Reported measurements

As measured, BaSO4 (specific gravity relative to water) is found to have a density of 4.5 g/cm³. As measured, Ag1.75InSb5.75Se11 (monoclinic, calculated from X-ray cell, 153 K) is found to have a density of 6.152 g/cm³. Ag16Pb4Sb25As15S72 (jasrouxite, calculated from X-ray cell) was studied experimentally, and its density equals 4.87 g/cm³. Na2Al2Si3O10(H2O)2 (natrolite, from specific gravity) was studied experimentally, and its density equals 2.25 g/cm³. As measured, CaIn2S4 (Fd-3m, spinel) is found to have a density of 4.1 g/cm³. Li6.4Cd4.8Sn4Se16 (orthorhombic, calculated from X-ray cell, 153 K) was studied experimentally, and its density equals 4.697 g/cm³. As measured, Mg(BH4)2(NH3)6 (orthorhombic) is found to have a density of 0.84 g/cm³. As measured, As (metallic (γ)) is found to have a density of 5.7 g/cm³. As measured, ZrSiO4 (I41/amd, zircon, at STP) is found to have a density of 4.669 g/cm³. As measured, MnSi (given as specific gravity) is found to have a density of 5.9 g/cm³. Ca5B12O23(H2O)9 (priceite) was studied experimentally, and its density equals 2.43 g/cm³. W (approximate value, 298 K) was studied experimentally, and its density equals 19.3 g/cm³. BaZn2Fe16O27 (P63/mmc, W-type) was studied experimentally, and its density equals 5.38 g/cm³. HfO2 (film, nanoscale film) was studied experimentally, and its density equals 9.7 g/cm³. Ca0.8Si9.2Al2.8O1.2N14.8 (P31c, α'-sialon (α-Si3N4 type), observed density) was studied experimentally, and its density equals 3.19 g/cm³. As measured, Mg3AlBN4 (rhombohedral) is found to have a density of 2.58 g/cm³.